compound & method & bond length [Å] \\
\hline
LiNbO3 (R3c, ferroelectric, shorter of two Nb-O bond lengths, for Nb-O) & experiment & 1.878 \\
FeP4 (C2221, orthorhombic high-pressure, average, P atoms with three P neighbours, for P-P) & experiment & 2.24 \\
CoCl2(H2O)6 (C2/m, for Co-O) & experiment & 2.081 \\
CsI (compared with melt, for Cs-I) & experiment & 3.94 \\
KNdP4O12 (P21, α, mean over coordination polyhedron, for Nd-O) & experiment & 2.46 \\
NbNiP2 (Pnma, orthorhombic, in zigzag P chains along b, for P-P) & experiment & 2.79 \\
NiSO4(H2O)6 (water H2O(1), second H, for O-H) & experiment & 1 \\
KHF2 (half the measured F-F distance, proton at midpoint, for H-F) & experiment & 1.13 \\
K2ReCl6 (Fm-3m, K2PtCl6 type, for Re-Cl) & experiment & 2.37 \\
CsReCl4 (Ama2, terminal Cl above and below Re3 plane, for Re-Cl) & experiment & 2.36 \\
Co2(OH)3Cl (R-3m, powder, Co(I)-OH distance, for Co-O) & experiment & 2.12 \\
MnSb (P63/mmc, NiAs type, within Mn chains, for Mn-Mn) & experiment & 2.88 \\
Xe (solid, for Xe-Xe) & experiment & 4.42 \\
CaMgSi2O6 (C2/c, diopside, mean of 8 bonds, M2 site, for Ca-O) & experiment & 2.498 \\
Rb2(Pt(CN)4)(FHF)0.26(H2O)1.7 (C2/c, intrachain, for Pt-Pt) & experiment & 2.89 \\
CuCl (for Cu-Cl) & experiment & 2.341 \\
Bi (R-3m, rhombohedral arsenic structure (A7), intralayer distance, for Bi-Bi) & experiment & 3.1 \\
KBr (for K-Br, 298 K) & experiment & 3.293 \\
K8Nb7P7O39 (P-1, shortest at K2 site, average structure of modulated phase, for K-O, 293 K) & experiment & 2.68 \\
Ho20Ru4I28 (P-43m, shortest of several Ho-Ho distances, for Ho-Ho, 293 K) & experiment & 3.5938 \\
Tl2CO3 (shorter Tl-O contact, for Tl-O) & experiment & 2.68 \\
MoOF4 (P21/c, monoclinic, terminal Mo=O, for Mo-O) & experiment & 1.65 \\
EuIn2P2 (for In-P) & experiment & 2.6161 \\
La0.75Al0.25FeO3 (orthorhombic perovskite, Fe-O2 bond, for Fe-O) & experiment & 2.0006 \\